{"formula": "GaP (donor, substitutional, for Ti)", "source": "measured", "defect level above the valence band [eV]": 1}
{"formula": "GaN (P63mc, wurtzite, second, deeper level, Ga site, for Mg)", "source": "measured", "defect level above the valence band [eV]": 0.29}
{"formula": "Si (acceptor level, optical threshold of hole photoionisation, for Au, 80 K)", "source": "measured", "defect level above the valence band [eV]": 0.61}
{"formula": "Si (unstable configuration, electron-irradiated, boron-doped pulled crystal, for interstitial-boron complex, 21 K)", "source": "measured", "defect level above the valence band [eV]": 0.53}
{"formula": "Si (double donor, +/++, for Mn)", "source": "measured", "defect level above the valence band [eV]": 0.25}
{"formula": "InSb (shallow acceptor, for Fe)", "source": "measured", "defect level above the valence band [eV]": 0.016}
{"formula": "Si (Fd-3m, diamond, shallow acceptor, for Al)", "source": "measured", "defect level above the valence band [eV]": 0.072}
{"formula": "Si (hole trap, p-type, Mo in-diffused, for Mo)", "source": "measured", "defect level above the valence band [eV]": 0.31}
{"formula": "GaN (transition level, yellow luminescence band, hole trap H1, for carbon-oxygen complex (C on N site, O on N site))", "source": "measured", "defect level above the valence band [eV]": 0.85}
{"formula": "Si (acceptor, low concentration, for B)", "source": "measured", "defect level above the valence band [eV]": 0.045}
{"formula": "Si (acceptor, for O)", "source": "measured", "defect level above the valence band [eV]": 0.03}
{"formula": "Ge (first acceptor level 0/-, substitutional, for Ag)", "source": "measured", "defect level above the valence band [eV]": 0.13}
{"formula": "Si (donor, for Co)", "source": "measured", "defect level above the valence band [eV]": 0.38}
{"formula": "GaN (acceptor, one of four Zn-related levels, for Zn)", "source": "measured", "defect level above the valence band [eV]": 0.57}
{"formula": "GaAs (shallow acceptor, for C)", "source": "measured", "defect level above the valence band [eV]": 0.026}
{"formula": "Ge (deep level of multiply occupiable impurity, for Au)", "source": "measured", "defect level above the valence band [eV]": 0.05}